Reported measurements

Measurements on TiN (film) yield a nanoindentation hardness of 25 GPa.
Measurements on TiN (film, film on gas-nitrided AISI 4140 steel; EDS shows C and O impurities, 298 K) yield a nanoindentation hardness of 23 GPa.
By experiment, one obtains for NbN (film) a nanoindentation hardness of 17 GPa.
By experiment, one obtains for Ni (Fm-3m, γ (fcc), approximate, annealed diffusion couple) a nanoindentation hardness of 3.3 GPa.